Measurements on LiAs (longer of two As-As chain bonds, for As-As) yield a bond length of 2.47 Å.

By experiment, one obtains for Mn2O3 (mean metal-ligand distance, 6-coordinate, for Mn-O) a bond length of 2.01 Å.